{"formula": "C (graphite)", "source": "experimental", "Seebeck coefficient [μV/K]": 11.06}
{"formula": "Ba (500 K)", "source": "experimental", "Seebeck coefficient [μV/K]": 28.5}
{"formula": "Cu (Fm-3m, fcc)", "source": "experimental", "Seebeck coefficient [μV/K]": 1.72}
{"formula": "ZrSi2", "source": "experimental", "Seebeck coefficient [μV/K]": 14.7}
{"formula": "TaC0.96", "source": "experimental", "Seebeck coefficient [μV/K]": -5}
{"formula": "Al13Co4 (orthorhombic o-Al13Co4, along c, 300 K)", "source": "experimental", "Seebeck coefficient [μV/K]": -2.9}
{"formula": "CeC2", "source": "experimental", "Seebeck coefficient [μV/K]": 4.4}
{"formula": "ReSi2 (polycrystal, 1e+18 carriers per cm³, p-type, approximate impurity concentration, 300 K)", "source": "experimental", "Seebeck coefficient [μV/K]": 80}
{"formula": "Ti0.5Zr0.25Hf0.25CoSb (F-43m, 1.1e+19 carriers per cm³, half-Heusler, nominal composition, 298 K)", "source": "experimental", "Seebeck coefficient [μV/K]": -40}
{"formula": "Ni (Fm-3m, fcc)", "source": "experimental", "Seebeck coefficient [μV/K]": -18}
{"formula": "Sn0.96Ge0.04Se (polycrystal, 3.4e+17 carriers per cm³, p-type, perpendicular to pressing direction, 823 K)", "source": "experimental", "Seebeck coefficient [μV/K]": 378.5}
{"formula": "Ge0.86Mn0.1Sb0.04Te (9.4e+20 carriers per cm³, p-type, nominal composition, 298 K)", "source": "experimental", "Seebeck coefficient [μV/K]": 84.79}
{"formula": "Sb (300 K)", "source": "experimental", "Seebeck coefficient [μV/K]": 35}
{"formula": "Cu (500 K)", "source": "experimental", "Seebeck coefficient [μV/K]": 3.07}
{"formula": "Tl2Ba2Ca0.9Y0.1Cu2O8 (ceramic, Tl-2212, nominal cations, 300 K)", "source": "experimental", "Seebeck coefficient [μV/K]": 7.5}
{"formula": "Ag (Fm-3m, fcc)", "source": "experimental", "Seebeck coefficient [μV/K]": 1.42}
{"formula": "TlSr2.2Er0.8Cu2O7 (P4/mmm, 1212, 0.12 holes per Cu, 290 K)", "source": "experimental", "Seebeck coefficient [μV/K]": 110}
{"formula": "Pb0.97Cd0.03Se (6e+19 carriers per cm³, face-centred cubic, n-type, 1% Sb-doped, 298 K)", "source": "experimental", "Seebeck coefficient [μV/K]": -75}
{"formula": "TiN0.87", "source": "experimental", "Seebeck coefficient [μV/K]": -6.8}
{"formula": "Sn (in the basal plane, 373 K)", "source": "experimental", "Seebeck coefficient [μV/K]": -1.47}
{"formula": "Ni3Al (500 K)", "source": "experimental", "Seebeck coefficient [μV/K]": 1.8}
{"formula": "Sb2Te3 (film, 9e+19 carriers per cm³, p-type, 60.4% Te, deposited at 180 C)", "source": "experimental", "Seebeck coefficient [μV/K]": 134}
{"formula": "NdB6 (Pm-3m, CaB6 type)", "source": "experimental", "Seebeck coefficient [μV/K]": 0.4}
{"formula": "Si (film, n-type LPCVD polysilicon, P dopant density 2e19 cm-3, resistivity about 50 mohm cm, 300 K)", "source": "experimental", "Seebeck coefficient [μV/K]": -425}
{"formula": "Co (solid at the melting point)", "source": "experimental", "Seebeck coefficient [μV/K]": -10}
{"formula": "W (300 K)", "source": "experimental", "Seebeck coefficient [μV/K]": 0.9}
{"formula": "Li (273 K)", "source": "experimental", "Seebeck coefficient [μV/K]": 10.6}
{"formula": "K7Si46 (clathrate, 77 K)", "source": "experimental", "Seebeck coefficient [μV/K]": -2}
{"formula": "Cr3B4", "source": "experimental", "Seebeck coefficient [μV/K]": -6.7}
{"formula": "Sn (in the basal plane, 273 K)", "source": "experimental", "Seebeck coefficient [μV/K]": -1.48}
{"formula": "ThB6 (Pm-3m, CaB6 type)", "source": "experimental", "Seebeck coefficient [μV/K]": -0.6}
{"formula": "GaN (film, 5e+18 carriers per cm³, n-type, Si-doped, in the basal plane, 300 K)", "source": "experimental", "Seebeck coefficient [μV/K]": -115}